Laboratory data

| formula | heat capacity [J/(mol K)], measured |
|---|---|
| InSb (F-43m, zincblende, 300 K) | 49.2 |
| La (column labelled Cv in source, 298 K) | 27.1 |
| Zn (mean over 0-100 C, 273 to 373 K) | 24.8 |
| Cr3C2 (ceramic, 273 K) | 90.5 |
| GaF3 | 88.8 |
| Ho (column labelled Cv in source, 298 K) | 27.2 |
| NaB3O5 (298.15 K) | 121.83 |
| KNiF3 (Pm-3m, cubic perovskite, 298 K) | 114.2 |
| Gd3Sc2Ga3O12 (Ia-3d, garnet) | 434 |
| Sr3U2O9 (powder, 298.15 K) | 301.8 |
| NbC0.75 (Fm-3m, B1, disordered carbon vacancies, 300 K) | 32.15 |
| Fe(OH)3 (298 K) | 101.7 |